K2CsSb
Band gap: 1.0 eV

cobalt diantimonide
Band gap: 0.17 eV

PbSb
Band gap: 0 eV

NiMnSb
Band gap: 0 eV